Values from experiment

Ag0.835Cd0.165 (partial (intrinsic) coefficient in concentration gradient, for Ag, 1073.5 K) by measurement -> diffusion coefficient 1.32e-09 cm²/s
Al2O3 (polycrystal, 0.2 cation% Fe, oxygen fugacity about 1e5 Pa, for Al, 1623 K) by measurement -> diffusion coefficient 1.3e-13 cm²/s
Mg1.2Ni0.8SiO4 (olivine, Ni-Mg interdiffusion, for Ni, along c, 1623 K) by measurement -> diffusion coefficient 1.4e-11 cm²/s
Co0.98Ga0.0133O (polycrystal, tracer diffusion, 90-95% dense, for Co, 1783 K) by measurement -> diffusion coefficient 1.67e-07 cm²/s
Si (for B, 1429 K) by measurement -> diffusion coefficient 7e-13 cm²/s
Fe2O3 (for Rn, 600 K) by measurement -> diffusion coefficient 5e-15 cm²/s
Li0.170WO3 (amorphous, film, chemical diffusion, thermally evaporated film, for Li) by measurement -> diffusion coefficient 1.5e-11 cm²/s
Hg0.8Cd0.2Te (near-surface, scraped or ion-bombarded samples, for Hg, 300 K) by measurement -> diffusion coefficient 2.8e-13 cm²/s
Be (P63/mmc, α, hcp, Au-implanted, solubility-limited, for Au, along c, 1053 K) by measurement -> diffusion coefficient 4.3e-11 cm²/s
Ag (chemical diffusion, 4.81 at.% Cd alloy, for Cd, 1173 K) by measurement -> diffusion coefficient 6.25e-09 cm²/s
Fe2O3 (frozen-in disorder, for Rn, 600 K) by measurement -> diffusion coefficient 5e-15 cm²/s
Si (nitrogen ambient anneal, dislocated silicon, for C, 1073 K) by measurement -> diffusion coefficient 6e-16 cm²/s
Cu (fcc, for Cu, 773 K) by measurement -> diffusion coefficient 1e-14 cm²/s
Cu2Te (α, for Cu, 603 K) by measurement -> diffusion coefficient 3.59e-07 cm²/s
Cu (for Zn, 1273 K) by measurement -> diffusion coefficient 5e-09 cm²/s
Be (analysed with instantaneous-source boundary condition, for Y, 1533 K) by measurement -> diffusion coefficient 2.6e-09 cm²/s
Fe (electrolytic iron, for C, 1198 K) by measurement -> diffusion coefficient 1.2e-07 cm²/s
ZnSe (Se-rich anneal, at 2e20 In per cm3, for In, 1023 K) by measurement -> diffusion coefficient 1.8e-09 cm²/s
Ti (polycrystal, α, for Co, 1072 K) by measurement -> diffusion coefficient 3.64e-08 cm²/s
Zr (P63/mmc, α, for Ni, 971 K) by measurement -> diffusion coefficient 1.7e-07 cm²/s
Cu0.345Zn0.655 (I-43m, γ, D8_2 cubic, 65.3-65.7 at% Zn, from interdiffusion and marker movement, for Cu, 748 K) by measurement -> diffusion coefficient 1.6e-08 cm²/s
NiO (Fm-3m, NaCl type, in O2, for Ni, 1373 K) by measurement -> diffusion coefficient 1e-11 cm²/s
WO3 (film, chemical diffusion coefficient, thermally evaporated film in aqueous HCl, for H) by measurement -> diffusion coefficient 2e-08 cm²/s
TiO2 (dense material, for O, 1673 K) by measurement -> diffusion coefficient 2.5e-11 cm²/s
Si (for Ga, 1373 K) by measurement -> diffusion coefficient 1.7e-13 cm²/s
Cu2O (for Cu, 1073 K) by measurement -> diffusion coefficient 1.9e-09 cm²/s
Nb (for O, 2073 K) by measurement -> diffusion coefficient 3.2e-05 cm²/s
Si (for V, 1373 K) by measurement -> diffusion coefficient 1e-07 cm²/s
U (polycrystal, β, for Cr, 1021.2 K) by measurement -> diffusion coefficient 1.77e-09 cm²/s
Fe (diffusion zone beneath boride layer, for B, 1223 K) by measurement -> diffusion coefficient 1.53e-07 cm²/s
Fe (δ, at melting point, for Ni, 1809 K) by measurement -> diffusion coefficient 2.65e-07 cm²/s
Si (for B, 1173 K) by measurement -> diffusion coefficient 4.4e-16 cm²/s